Measurements on InN (film, 1.9e+18 carriers per cm³, n-type, 350 nm film, average over film including surface accumulation layer, Hall) yield an electron mobility of 1030 cm²/(V s).
Measurements on GaAs (n-type Si-implanted layer (1e13 cm-2), annealed, top 1500 A etched off, 77 K) yield an electron mobility of 21000 cm²/(V s).
By experiment, one obtains for GaAs (film, 8e+14 carriers per cm³, n-type, epitaxial layer, neutron transmutation doped, annealed 600 C, Hall, 300 K) an electron mobility of 7770 cm²/(V s).
Measurements on ZnO (film, 9e+20 carriers per cm³, Ga-doped (3 wt% Ga), n-type, average over 1 m wide film on glass, Hall) yield an electron mobility of 24 cm²/(V s).
Measurements on SiC (P63mc, 4H, along c, 298 K) yield an electron mobility of 1050 cm²/(V s).
By experiment, one obtains for Si (1e+17 carriers per cm³, bulk, Sb-doped, n-type, approximate value, 300 K) an electron mobility of 700 cm²/(V s).
Measurements on AlAs (300 K) yield an electron mobility of 400 cm²/(V s).
Measurements on SiC (P63mc, film, 6H, low-doped n-type epilayer, in the basal plane, 298 K) yield an electron mobility of 450 cm²/(V s).
By experiment, one obtains for Zn0.22Cd0.78S (P63mc, wurtzite, approximate value, limited by extra scattering, Hall, 298 K) an electron mobility of 6 cm²/(V s).
Measurements on ZnO (film, Al-doped, 0.5% Al, RF sputtered) yield an electron mobility of 44 cm²/(V s).
Measurements on ZnSe (8.5e+16 carriers per cm³, n-type, Ga-doped) yield an electron mobility of 410 cm²/(V s).
Measurements on In0.0063Ga0.9937As (5e+06 carriers per cm³, semi-insulating, average of several samples, Hall, 298 K) yield an electron mobility of 6264 cm²/(V s).
Measurements on Si (undoped, low field, 298 K) yield an electron mobility of 1420 cm²/(V s).
Measurements on C60 (fullerite, drift) yield an electron mobility of 0.5 cm²/(V s).
Measurements on PbS (Fm-3m, rock-salt, 300 K) yield an electron mobility of 700 cm²/(V s).
Measurements on Ge (n-type, Sb-doped, net impurity about 1e15 cm-3, Hall, 4.2 K) yield an electron mobility of 100000 cm²/(V s).
Measurements on ZnO (film, H-doped by H2 plasma, ALD) yield an electron mobility of 15 cm²/(V s).
By experiment, one obtains for SiC (P63mc, 4H, along a) an electron mobility of 720 cm²/(V s).
By experiment, one obtains for Sn (alpha, 286 K) an electron mobility of 2500 cm²/(V s).
Measurements on Ga0.39In0.61As0.85P0.15 (film, 2.5e+15 carriers per cm³, n-type, VPE-grown, 77 K) yield an electron mobility of 19000 cm²/(V s).
Measurements on GaAs (film, 4.5e+14 carriers per cm³, n-type epitaxial layer, carrier density at 300 K, Hall, 77 K) yield an electron mobility of 120000 cm²/(V s).
By experiment, one obtains for CdSiP2 (I-42d, chalcopyrite) an electron mobility of 150 cm²/(V s).
Measurements on Bi2Te3 (film, n-type, ordinary film without (00l) orientation, approximate) yield an electron mobility of 23 cm²/(V s).
By experiment, one obtains for ZnO (film, hexagonal, 0.2% B doped, n-type, spray-pyrolysed polycrystalline film, Hall, 298 K) an electron mobility of 27.81 cm²/(V s).
By experiment, one obtains for ZnO (film, 3e+20 carriers per cm³, Al-doped, sputtered at 15 W, Hall, 298 K) an electron mobility of 6.93 cm²/(V s).
Measurements on SiC (P63mc, film, 2.8e+17 carriers per cm³, 6H, N-doped, homoepitaxial, Hall) yield an electron mobility of 275 cm²/(V s).
By experiment, one obtains for Si (typical value, low doping, 300 K) an electron mobility of 1350 cm²/(V s).
By experiment, one obtains for In1.99Zr0.01O3 (film, 1.4e+20 carriers per cm³, epitaxial, Zr-doped n-type, Hall) an electron mobility of 99.7 cm²/(V s).
Measurements on GaP (300 K) yield an electron mobility of 160 cm²/(V s).
Measurements on CdTe (953 K) yield an electron mobility of 300 cm²/(V s).
By experiment, one obtains for WSe2 (P63/mmc, 2H, n-type, in the basal plane, Hall) an electron mobility of 100 cm²/(V s).
Measurements on Si (highest-quality undoped, 300 K) yield an electron mobility of 1500 cm²/(V s).